{"formula": "CsGdSiS4 (orthorhombic, X-ray density)", "source": "measured", "density [g/cm³]": 3.922}
{"formula": "Pb(Mg0.3333Nb0.6667)0.7Ti0.3O3 (after DC poling)", "source": "measured", "density [g/cm³]": 8.1}
{"formula": "CaHAsO4 (P-1, weilite)", "source": "measured", "density [g/cm³]": 3.541}
{"formula": "NH3OHCl (monoclinic, 293 K)", "source": "measured", "density [g/cm³]": 1.68}
{"formula": "Zn2(AsO4)(OH) (Pnnm, adamite, natural, Mapimi)", "source": "measured", "density [g/cm³]": 4.43}
{"formula": "K2LiAlF6 (P3m1, high-temperature form, directly measured density)", "source": "measured", "density [g/cm³]": 2.996}
{"formula": "ZnBr2", "source": "measured", "density [g/cm³]": 4.22}
{"formula": "KClO4 (orthorhombic, listed as specific gravity, 284 K)", "source": "measured", "density [g/cm³]": 2.524}
{"formula": "Tm2O3 (cubic)", "source": "measured", "density [g/cm³]": 8.806}
{"formula": "Ca3Cr2Si3O12 (Ia-3d, garnet, 299 K)", "source": "measured", "density [g/cm³]": 3.848}
{"formula": "CsBa2I5 (Yb-doped)", "source": "measured", "density [g/cm³]": 4.9}
{"formula": "TiO2 (I41/amd, anatase)", "source": "measured", "density [g/cm³]": 3.82}
{"formula": "Li0.539Al0.461 (Fd-3m, B32 (NaTl type))", "source": "measured", "density [g/cm³]": 1.647}
{"formula": "CaBa(CO3)2 (alstonite, calculated from X-ray cell)", "source": "measured", "density [g/cm³]": 3.67}
{"formula": "Au2Bi (Fd-3m, cubic)", "source": "measured", "density [g/cm³]": 15.46}
{"formula": "Zn2AsO4(OH) (adamite, 288 K)", "source": "measured", "density [g/cm³]": 4.475}